Values from experiment

compound, source, melting point [°C]
Pb5Ge2.4Si0.6O11, experimental, 750
Yb (γ), experimental, 824
NaPb18BiTe20 (cubic), experimental, 925
NO2F (solid), experimental, -165
"Xe (Fm-3m, fcc)", experimental, -112
"Pt3Sc (Pm-3m, L1_2)", experimental, 1850
"Ni3Ti (eta, hexagonal)", experimental, 1400
Dy(BrO3)3(H2O)9, experimental, 78
"FeSi (P213, B20, congruent)", experimental, 1410
S, experimental, 120
ZnCl2, experimental, 320
Yb, experimental, 825
Zr(BH4)4, experimental, 29
Ge2Sb2Te5 (approximate), experimental, 610
Pd0.5Ag0.5, experimental, 1280
"WC (P-6m2, WC type)", experimental, 2780